{"formula": "CeIn3 (ambient pressure)", "source": "lab-measured", "magnetic order": "antiferromagnetic"}
{"formula": "MnTa2O6 (Pbcn, columbite)", "source": "lab-measured", "magnetic order": "antiferromagnetic"}
{"formula": "La2CuO4 (stoichiometric compound, Mott insulator)", "source": "lab-measured", "magnetic order": "antiferromagnetic"}
{"formula": "Fe0.662Co0.338 (35 wt% Co)", "source": "lab-measured", "magnetic order": "ferromagnetic"}
{"formula": "UAgCu4", "source": "lab-measured", "magnetic order": "antiferromagnetic"}
{"formula": "YbVO3 (distorted perovskite, G-type V order, weak ferromagnetic component)", "source": "lab-measured", "magnetic order": "antiferromagnetic"}
{"formula": "GdSb (second kind ordering)", "source": "lab-measured", "magnetic order": "antiferromagnetic"}
{"formula": "CrSBr (A-type, layered)", "source": "lab-measured", "magnetic order": "antiferromagnetic"}